formula & method & Curie temperature [K] \\
\hline
Sr2FeMoO6 (double perovskite, approximate, slightly oxygen-deficient) & experiment & 420 \\